Reported measurements

Al2O3 (R-3c, corundum) | measured | Vickers hardness 18 GPa
C (amorphous, film, diamond-like carbon, filtered arc, on graphite or Si) | measured | Vickers hardness 93.2 GPa
C (Fd-3m, diamond, microhardness) | measured | Vickers hardness 100 GPa
V4C3 (298 K) | measured | Vickers hardness 25 GPa
Mo2Ti2AlC3 (ceramic, 99% dense) | measured | Vickers hardness 4.81 GPa
B4C (ceramic, hot pressed, 1 kg load) | measured | Vickers hardness 26 GPa
Nd | measured | Vickers hardness 0.348 GPa
BN (cubic) | measured | Vickers hardness 60 GPa
V3Si (Pm-3n, A15) | measured | Vickers hardness 10.8 GPa
ZrC | measured | Vickers hardness 29.3 GPa
(ZrO2)0.97(Y2O3)0.03 (P42/nmc, ceramic, tetragonal, 1 kg load, spark plasma sintered at 1200 C) | measured | Vickers hardness 14.1 GPa
Si3N4 (ceramic, 1273 K) | measured | Vickers hardness 12 GPa